Values from experiment

## LiLuF4 (I41/a, in the basal plane, 300 K)
Experimental results
thermal conductivity: 5 W/(m K)

## NaCl (rock salt, natural, with minute impurities)
Experimental results
thermal conductivity: 6.28 W/(m K)

## Cu0.581Ni0.419 (273 K)
Experimental results
thermal conductivity: 21.5 W/(m K)

## CaO (ceramic, corrected to zero porosity, 1273 K)
Experimental results
thermal conductivity: 7.78 W/(m K)

## Al2O3 (R-3c, corundum, mean of a and c axis directions)
Experimental results
thermal conductivity: 40 W/(m K)

## CaF2 (Yb-doped)
Experimental results
thermal conductivity: 9.7 W/(m K)

## Sn (293 K)
Experimental results
thermal conductivity: 60 W/(m K)

## Be (polycrystal, commercial-purity grade I-70A)
Experimental results
thermal conductivity: 194 W/(m K)

## Er (in the basal plane, 80 K)
Experimental results
thermal conductivity: 10 W/(m K)

## W (273 K)
Experimental results
thermal conductivity: 190 W/(m K)

## S (100 K)
Experimental results
thermal conductivity: 0.6 W/(m K)

## Sn (473 K)
Experimental results
thermal conductivity: 60 W/(m K)

## Zn (100 K)
Experimental results
thermal conductivity: 117 W/(m K)

## Gd5Si2Ge2 (300 K)
Experimental results
thermal conductivity: 5.2 W/(m K)

## YLiF4 (in the basal plane)
Experimental results
thermal conductivity: 7.2 W/(m K)

## Si3N4 (ceramic, β, perpendicular to hot-pressing direction, hot-pressed 1800 °C, 3.5 wt% Y2O3 additive, 298 K)
Experimental results
thermal conductivity: 93 W/(m K)

## Gd (P63/mmc, hcp)
Experimental results
thermal conductivity: 8.4 W/(m K)

## Y2O3 (Ia-3, undoped)
Experimental results
thermal conductivity: 13.4 W/(m K)

## Zr0.5Hf0.5CoSb0.8Sn0.2 (F-43m, half-Heusler, total, p-type, arc-melted alloy, 300 K)
Experimental results
thermal conductivity: 4.1 W/(m K)

## Al2O3 (hexagonal, 673 K)
Experimental results
thermal conductivity: 12.5 W/(m K)

## Bi2Te3 (in the basal plane)
Experimental results
thermal conductivity: 3.24 W/(m K)

## PbZn0.01Se (lattice part, n-type, nominal composition, Zn interstitial clusters, 300 K)
Experimental results
thermal conductivity: 0.96 W/(m K)

## BiCuSeO (ceramic, lattice part, undoped, 323 K)
Experimental results
thermal conductivity: 0.66 W/(m K)

## MgAl2O4 (ceramic, spinel, 873 K)
Experimental results
thermal conductivity: 8 W/(m K)